Values from experiment

| composition | magnetic order, measured |
|---|---|
| GdRh4B4 | ferromagnetic |
| MnI2 (P-3m1, CdI2 type) | antiferromagnetic |
| Mn (I-43m, α (A12), noncollinear) | antiferromagnetic |
| NpFe2Si2 (I4/mmm, CeAl2Si2 type) | antiferromagnetic |
| NpSb (Fm-3m, NaCl type) | antiferromagnetic |
| LaCu3Mn4O12 (Im-3, A-site-ordered perovskite) | ferrimagnetic |
| LaTiO3 (orthorhombic perovskite, weak canted-spin ferromagnetic component) | antiferromagnetic |
| ZrMn2Zn20 (excess Mn in crystal inferred) | ferromagnetic |
| MnAs (film, α, epitaxial on GaAs, low-temperature phase) | ferromagnetic |
| CsMn0.6Ni0.4F3 | ferrimagnetic |
| CuCr2Se4 | ferromagnetic |
| Cu0.5Co0.5Fe1.99Gd0.01O4 (powder, spinel, 298 K) | ferrimagnetic |